Table 7. Bandgap of some solids
Material	E_g (eV)
LiAlB14	1.82
UAl2Si2	0